Measured properties

Researchers measured CrNb3Se6 and found that its Curie temperature is 105 K.

Researchers measured CrCl3 (monolayer) and found that its Curie temperature is 13 K.

When Ba1.6Sr0.4Zn2Fe12O22 is measured, the Curie temperature is 358 K.

Researchers measured Fe72Pt28 (atomically disordered) and found that its Curie temperature is 371 K.

When Ni3B7O13I (boracite, weak ferromagnet) is measured, the Curie temperature is 64 K.

Researchers measured HoFe10V2 (I4/mmm, ThMn12 type) and found that its Curie temperature is 525 K.

When VNb3S6 is measured, the Curie temperature is 55 K.

Researchers measured Er (transition to conical ferromagnetic structure) and found that its Curie temperature is 20 K.

When CoInCrS4 (Fd-3m, spinel) is measured, the Curie temperature is 187 K.

When FeTiO3(Fe2O3)4 is measured, the Curie temperature is 765 K.

When Mn0.63Zn0.37Fe2.05O4 is measured, the Curie temperature is 423 K.

When Ni2MnSn (Fm-3m, L2_1) is measured, the Curie temperature is 340 K.